| Crystal | E_g (eV) |
|---|---|
| cerium(IV) oxide | 3.2 |
| nickel niobate | 2.2 |